[measured] AgBr (295 K): pressure derivative of the bulk modulus = 7.49
[measured] LiBr (Fm-3m, NaCl structure, Murnaghan fit to 45 kbar): pressure derivative of the bulk modulus = 3.5
[measured] ScH2: pressure derivative of the bulk modulus = 2.9
[measured] NaI: pressure derivative of the bulk modulus = 5.7
[measured] Pu (alpha): pressure derivative of the bulk modulus = 10
[measured] Sb2S3: pressure derivative of the bulk modulus = 7.9
[measured] C (Fd-3m, diamond, isothermal, 298 K): pressure derivative of the bulk modulus = 4
[measured] Mg0.88Fe0.12SiO3 (perovskite, isothermal, 300 K): pressure derivative of the bulk modulus = 3.9
[measured] (NO)NO3 (Pna21, ionic nitrosonium nitrate, orthorhombic, Birch-Murnaghan fit, 298 K): pressure derivative of the bulk modulus = 3.18
[measured] GdMnO3 (Pnma, powder, orthorhombic distorted perovskite, Birch-Murnaghan fit to 41.6 GPa, 298 K): pressure derivative of the bulk modulus = 3.2
[measured] Mo (isothermal): pressure derivative of the bulk modulus = 3.5
[measured] KI: pressure derivative of the bulk modulus = 5.56
[measured] Si (77.2 K): pressure derivative of the bulk modulus = 4.23
[measured] LiI: pressure derivative of the bulk modulus = 6
[measured] Fe2O3 (R-3c, corundum): pressure derivative of the bulk modulus = 4.53
[measured] LiF: pressure derivative of the bulk modulus = 5.12
[measured] Fe (Fm-3m, fcc, linear pressure fit): pressure derivative of the bulk modulus = 2.2
[measured] Al2O3 (polycrystal, isothermal bulk modulus, up to 4 kbar, 298 K): pressure derivative of the bulk modulus = 3.99
[measured] Mg2SiO4 (wadsleyite (β), hydrous, 0.73 wt% H2O; adiabatic, finite-strain fit to zero pressure, 300 K): pressure derivative of the bulk modulus = 4.89
[measured] Fe3C (Pnma, cementite, paramagnetic, equation-of-state fit, 300 K): pressure derivative of the bulk modulus = 5.9
[measured] Al2O3 (adiabatic): pressure derivative of the bulk modulus = 3.98
[measured] Os (P63/mmc, hcp, isothermal, Birch-Murnaghan fit, non-hydrostatic compression, 298 K): pressure derivative of the bulk modulus = 5
[measured] MgO (Fm-3m, rock salt, adiabatic modulus, 298 K): pressure derivative of the bulk modulus = 4.16
[measured] NaF (Fm-3m, NaCl structure, Murnaghan fit to 45 kbar): pressure derivative of the bulk modulus = 5.18
[measured] BaTe (6-coordinated): pressure derivative of the bulk modulus = 7.4
[measured] K2NiF4 (powder, Murnaghan fit, 300 K): pressure derivative of the bulk modulus = 5.7
[measured] Ca: pressure derivative of the bulk modulus = 3.2
[measured] Cl (solid): pressure derivative of the bulk modulus = 5.2
[measured] CaMgSi2O6 (C2/c, diopside): pressure derivative of the bulk modulus = 4.8
[measured] Ti (isothermal): pressure derivative of the bulk modulus = 3.4
[measured] C (graphite): pressure derivative of the bulk modulus = 9
[measured] LiCl (Fm-3m, NaCl structure): pressure derivative of the bulk modulus = 5.63